Measured properties

NiTe (298 K) | measured | heat capacity 53 J/(mol K)
LiNbO3 (trigonal, 298 K) | measured | heat capacity 88 J/(mol K)